formula, source, density [g/cm³]
Cs3VCl6(H2O)4 (Immm), experimental, 2.74
"Ca3Fe2(SiO4)3 (andradite, specific gravity)", experimental, 3.8